Laboratory data

By experiment, one obtains for Cu (averaged experimental value referred to 0 K, 0 K) a shear modulus of 49.82 GPa.
Measurements on Re (hcp, 293 K) yield a shear modulus of 179 GPa.
Measurements on Ti3AlC2 (P63/mmc) yield a shear modulus of 124 GPa.
By experiment, one obtains for KPb2Cl5 (P21/c, G55, approximate) a shear modulus of 11.1 GPa.
Measurements on RbCl yield a shear modulus of 7.8 GPa.
Measurements on Mg1.84Fe0.16SiO4 (olivine, isotropic average, 298 K) yield a shear modulus of 79 GPa.
By experiment, one obtains for NiO (fully dense, 298 K) a shear modulus of 84 GPa.
By experiment, one obtains for Be a shear modulus of 147 GPa.
By experiment, one obtains for Rh a shear modulus of 149 GPa.
Measurements on SrO (Hill average of single-crystal elastic constants, 240 K) yield a shear modulus of 60.7 GPa.
By experiment, one obtains for Eu a shear modulus of 7.9 GPa.
By experiment, one obtains for SiC (298 K) a shear modulus of 179 GPa.
By experiment, one obtains for Ti (average engineering value) a shear modulus of 40 GPa.
Measurements on Cu (isotropic, typical value, 298 K) yield a shear modulus of 46.9 GPa.
Measurements on B4C (ceramic) yield a shear modulus of 187 GPa.
By experiment, one obtains for (Mg0.85Fe0.11)2SiH0.16O4 (Fd-3m, hydrous ringwoodite (γ), hydrous, 1.0 wt% H2O, aggregate, finite strain fit, 298 K) a shear modulus of 103.1 GPa.
By experiment, one obtains for Al (Fm-3m, fcc) a shear modulus of 26.58 GPa.
Measurements on W yield a shear modulus of 151.7 GPa.
Measurements on BeO (P63mc, bromellite, isotropic average) yield a shear modulus of 162 GPa.
Measurements on Mo (bcc) yield a shear modulus of 122 GPa.
Measurements on Zn (293 K) yield a shear modulus of 43.4 GPa.
By experiment, one obtains for Mo (polycrystal, 293 K) a shear modulus of 126 GPa.
By experiment, one obtains for Mo (bcc) a shear modulus of 121 GPa.
Measurements on MgSiO3 (orthorhombic perovskite, Hill average from single-crystal moduli) yield a shear modulus of 184.2 GPa.